Measurements on Al (film, bulk plasmon, loss from Al 2s line) yield a bulk plasmon energy of 15 eV.

Measurements on C (graphite, pi + sigma electron plasmon, q perpendicular to c, in the basal plane) yield a bulk plasmon energy of 27 eV.

By experiment, one obtains for Sn a bulk plasmon energy of 14 eV.

By experiment, one obtains for Cd3As2 (tetragonal, approximate; peak of optical loss function) a bulk plasmon energy of 9.5 eV.